Reported measurements

When CuI (F-43m, zincblende) is measured, the piezoelectric coefficient d14 is 7 pC/N.
When RbH2AsO4 is measured, the piezoelectric coefficient d14 is 9.9 pC/N.
Researchers measured InP (F-43m, zinc-blende, derived from measured e14 and c44, Fe-doped, 300 K) and found that its piezoelectric coefficient d14 is -1.8 pC/N.
Researchers measured CdTe (F-43m, sphalerite, 77 K) and found that its piezoelectric coefficient d14 is 1.68 pC/N.